Laboratory data

formula & method & thermal conductivity [W/(m K)] \\
\hline
CaTiO3 (approximate value, 298 K) & experiment & 5 \\
Ag (298 K) & experiment & 415 \\
Cd (273 to 373 K) & experiment & 92 \\
SiC (ceramic, hot-pressed, average of commercial grades) & experiment & 70 \\
CaMg(CO3)2 (R-3, dolomite) & experiment & 5.5 \\
La2Zr2O7 (dense, 1273 K) & experiment & 1.6 \\
LiCaAlF6 (P-31c, colquiriite, undoped, along a) & experiment & 4.6 \\
Zr (mean over 0-100 C, 273 to 373 K) & experiment & 22.6 \\
Pb (400 K) & experiment & 34.1 \\
Ge (300 K) & experiment & 59.8 \\
Na2SO4(H2O)10 & experiment & 0.554 \\
Yb0.12Y2.88Al5O12 (101 K) & experiment & 25 \\
Li (Im-3m, bcc, 298.15 K) & experiment & 84.5 \\
MgO (298 K) & experiment & 60 \\
Cr (298 K) & experiment & 93.85 \\
ZrN (Fm-3m, B1) & experiment & 20.52 \\
Co (300 K) & experiment & 87 \\
U (at STP) & experiment & 25 \\
Pu (δ, 698 K) & experiment & 12.1 \\
ZnSb (p-type, 673 K) & experiment & 1.58 \\
Sn (β, 473 K) & experiment & 56.5 \\
TiC (ceramic, 373 K) & experiment & 32 \\
B (R-3m, β-B) & experiment & 27 \\
Cu & experiment & 379 \\
SiO2 (amorphous, fused silica, 200 K) & experiment & 1.14 \\
(Sm0.5La0.5)2(Zr0.7Ce0.3)2O7 (ceramic, pyrochlore, average over temperature) & experiment & 0.98 \\
La2Zr2O7 (Fd-3m, pyrochlore, 1273 K) & experiment & 1.56 \\
Cu (commercial-purity copper, 293 K) & experiment & 390 \\
Hf (hcp) & experiment & 22.2 \\
SiO2 (amorphous, quartz glass, quartz glass, >95% SiO2, 293 K) & experiment & 1.46 \\
Fe (commercially pure iron) & experiment & 75.3 \\
LiYF4 & experiment & 6 \\